Values from experiment

Fe0.857Ni0.143 (γ, for Ni, 1425 to 1673 K) was studied experimentally, and its activation energy of diffusion equals 317 kJ/mol.